compound & method & standard entropy [J/(mol K)] \\
\hline
Ni (298 K) & experiment & 29.79 \\
P (black, 298 K) & experiment & 22.8 \\
Th2S3 (derived from emf measurements, 298 K) & experiment & 176 \\
Fe3O4 (298 K) & experiment & 143 \\
Na2SO3(H2O)7 (monoclinic, 298 K) & experiment & 450 \\
Na3AlF6 (P21/c, cryolite, 298 K) & experiment & 238.4 \\
UN (recommended average, 298 K) & experiment & 62.43 \\
Ca4Al2(SO4)(OH)12(H2O)4.5 (AFm, 298 K) & experiment & 721 \\
Rb2CO3 (298 K) & experiment & 186 \\
SiC (β, 298.15 K) & experiment & 16.61 \\
LiBH4 (298.15 K) & experiment & 75.815 \\
Ga (I) & experiment & 40.9 \\
BeAlSiO4(OH) (euclase, 298.15 K) & experiment & 89.09 \\
Ni2Al3 (hexagonal, 298 K) & experiment & 136.4 \\
Ca5Si6O17(H2O)5.5 (298 K) & experiment & 611.5 \\
AgTlTe (298 K) & experiment & 178.7 \\
Sn (grey, 298 K) & experiment & 44 \\
Sn (white, 298 K) & experiment & 51.21 \\
Na2CO3(H2O)10 & experiment & 565 \\
Be2C (cubic) & experiment & 16 \\
MgF2 (P42/mnm, sellaite, 298 K) & experiment & 57.22 \\
Ag2SeO3 & experiment & 230.23 \\
Al (298 K) & experiment & 27.9 \\
Y (α, 298 K) & experiment & 44.43 \\
Na3UO4 (298.15 K) & experiment & 198.2 \\
P4 (298 K) & experiment & 164.4 \\
AuCl3 (298 K) & experiment & 147.3 \\
Sr (298.15 K) & experiment & 55.7 \\
K4Fe(CN)6(H2O)3 (298.15 K) & experiment & 593.8 \\
MgSO4(H2O) (kieserite, 298 K) & experiment & 126.4 \\
Ca2Mg5Si8O22(OH)2 (C2/m, tremolite, 298 K) & experiment & 551.2 \\
Na2Cr2O7 (298 K) & experiment & 277 \\